UPt has a forbidden gap of 0 eV. It is a metal.

Ta3Pt is metallic, so its forbidden gap is 0 eV.

The forbidden gap of UPt4Au is 0 eV, as it is metallic.

For Nb2Pt, the forbidden gap is zero.